Reported measurements

InAsO4(H2O)2 (orthorhombic, axis setting with b < c < a) | lab-measured | unit cell b = 9.09 Å
Ca6Zr19O44 (ϕ2, rhombohedral) | lab-measured | unit cell a = 18.33 Å, c = 17.71 Å
ZnNd6Ge2S14 | lab-measured | unit cell a = 10 Å, c = 5.7 Å
KBe2BO3F2 (R32) | lab-measured | unit cell a = 4.43 Å, c = 18.74 Å
Os (hcp, 293 K) | lab-measured | unit cell a = 2.74 Å, c = 4.32 Å
Fe2VO4 (Fd-3m, spinel) | lab-measured | unit cell a = 8.42 Å
FeCr2S4 (Fd-3m, daubreeite, spinel type, 298 K) | lab-measured | unit cell a = 9.97 Å
Cs2Pt(CN)4(FHF)0.38 (body-centered tetragonal) | lab-measured | unit cell a = 13.06 Å, c = 5.67 Å
Ba0.8Sr0.2TiO3 (P4mm, powder, tetragonal, nanocrystalline, calcined at 800 C, 298 K) | lab-measured | unit cell a = 3.99 Å, c = 4.01 Å
Mg5.11Al2(BN2)2N4 (rhombohedral) | lab-measured | unit cell a = 3.43 Å, c = 31.44 Å
(NH4)4CdCl6 (R-3c, K4CdCl6 type) | lab-measured | unit cell a = 12.34 Å, c = 15.55 Å
EuMnO3 (orthorhombic) | lab-measured | unit cell a = 5.34 Å